Reported measurements

In the laboratory, Si (film, 4e+16 carriers per cm³, Ga-doped p-type, LPE from In melt at 920 C) shows a hole mobility of 207 cm²/(V s).
According to lab measurements, Cu2S (film, solution-processed film) has a hole mobility of 2.4 cm²/(V s).
In the laboratory, GaSb (highest experimental value, Hall, 300 K) shows a hole mobility of 800 cm²/(V s).
According to lab measurements, ZnSb (polycrystal, 2.6e+19 carriers per cm³, doped with 0.002 at.% Ag) has a hole mobility of 111 cm²/(V s).
According to lab measurements, GaAs (intrinsic, lattice mobility, 300 K) has a hole mobility of 400 cm²/(V s).
According to lab measurements, InAs (approximate, 300 K) has a hole mobility of 500 cm²/(V s).
In the laboratory, ZnO (film, 4.2e+14 carriers per cm³, p-type, N-doped (1.0% NH3 flow), as-grown MOCVD film, Hall) shows a hole mobility of 16.55 cm²/(V s).
According to lab measurements, Ge (purest material, drift, 300 K) has a hole mobility of 1800 cm²/(V s).
In the laboratory, Si (Fd-3m, diamond, intrinsic, 300 K) shows a hole mobility of 505 cm²/(V s).
According to lab measurements, InP (purest material, drift, 300 K) has a hole mobility of 150 cm²/(V s).
In the laboratory, ZnSiAs2 (I-42d, 4.3e+17 carriers per cm³, p-type, doped with 2% Se, Hall, 298 K) shows a hole mobility of 20 cm²/(V s).
According to lab measurements, GaAs (intrinsic, purest form, drift, 300 K) has a hole mobility of 400 cm²/(V s).
According to lab measurements, GeTe (9e+20 carriers per cm³, p-type, approximate value, 298 K) has a hole mobility of 100 cm²/(V s).
According to lab measurements, GaP (298 K) has a hole mobility of 140 cm²/(V s).
According to lab measurements, ZnO (film, 3.4e+20 carriers per cm³, p-type, As-doped from GaAs substrate, annealed at 700 C, Hall) has a hole mobility of 24.2 cm²/(V s).
In the laboratory, In0.53Ga0.47As (1e+17 carriers per cm³, p-type, carriers is acceptor doping, 300 K) shows a hole mobility of 300 cm²/(V s).